Measured properties

Ag (dilute impurity diffusion, for Sn) was studied experimentally, and its activation energy of diffusion equals 1.7 eV. Hg0.7Cd0.3Te (for Cu, 473 to 773 K) was studied experimentally, and its activation energy of diffusion equals 0.28 eV. As measured, Si (single published measurement, for N) is found to have an activation energy of diffusion of 2.9 eV. As measured, V (Im-3m, bcc, for V) is found to have an activation energy of diffusion of 2.93 eV. As measured, LiNbO3 (effective, proton exchange in benzoic acid, for H, along a) is found to have an activation energy of diffusion of 0.954 eV. Nb (dilute limit, above 250 K, for H) was studied experimentally, and its activation energy of diffusion equals 0.106 eV. LiTaO3 (Y-cut, vapor source, for Zn, along c) was studied experimentally, and its activation energy of diffusion equals 2.21 eV. Zr0.81Y0.19O1.9 (Fm-3m, fluorite, tracer diffusion, for O) was studied experimentally, and its activation energy of diffusion equals 1 eV. Cu (dilute, for Zn, 878 to 1323 K) was studied experimentally, and its activation energy of diffusion equals 1.97 eV. As measured, Si (effective diffusion, plastically deformed Si, for Zn, 1143 to 1473 K) is found to have an activation energy of diffusion of 1.85 eV. As measured, Ca5(PO4)3F (apatite, for Nd, in the basal plane, 1073 to 1523 K) is found to have an activation energy of diffusion of 3.6068 eV. ZnS (S pressure 0.5 atm, for S, 1013 to 1373 K) was studied experimentally, and its activation energy of diffusion equals 2.2 eV. As measured, Ge (Fd-3m, diamond cubic, for P) is found to have an activation energy of diffusion of 2.4934 eV. Si (neutral vacancy component, for P) was studied experimentally, and its activation energy of diffusion equals 3.66 eV. NaCl (heavily Ca-doped, mainly vacancy-pair diffusion, single-exponential fit, for Cl) was studied experimentally, and its activation energy of diffusion equals 2.5 eV. As measured, Hf (β, for C, 2073 to 2373 K) is found to have an activation energy of diffusion of 1.7346 eV.